Measured properties

- Y (older Pb reference scale, in the basal plane, 80 K): Seebeck coefficient (lab-measured) -4.5 μV/K
- Zr (1500 K): Seebeck coefficient (lab-measured) 1.1 μV/K
- Pd (older Pb reference scale, 300 K): Seebeck coefficient (lab-measured) -9.99 μV/K
- CeFe3CoSb12 (Im-3, polycrystal, 4.4e+21 carriers per cm³, filled skutterudite, p-type, 98% dense, 298 K): Seebeck coefficient (lab-measured) 106 μV/K
- Co3S4 (Fd-3m, spinel, 298 K): Seebeck coefficient (lab-measured) 5 μV/K
- Ni (Fm-3m, fcc, 273 K): Seebeck coefficient (lab-measured) -18.8 μV/K
- Fe3O4 (magnetite, approximate, above Curie temperature, 1500 K): Seebeck coefficient (lab-measured) -120 μV/K
- Y (older Pb reference scale, along c, 80 K): Seebeck coefficient (lab-measured) -4.5 μV/K